Experimental results

Measurements on Pb (high-temperature harmonic value, from entropy corrected to fixed volume, calorimetric) yield a Debye temperature of 94 K.
By experiment, one obtains for Rb (from Bloch-Grüneisen function, resistivity) a Debye temperature of 65 K.
By experiment, one obtains for KBr (mean value fitted over the temperature range, calorimetric, 79 to 417 K) a Debye temperature of 177 K.
Measurements on LiTaO3 (trigonal, Hill average of measured adiabatic single-crystal elastic constants, elastic, 298 K) yield a Debye temperature of 528 K.